| formula | melting point [K], lab-measured |
|---|---|
| BaS | 2500 |
| Ti (beta) | 1940 |